Measured properties

MnSb2S4 (C2/m, monoclinic, spin-driven, at antiferromagnetic ordering) by measurement -> ferroelectric Curie temperature 25 K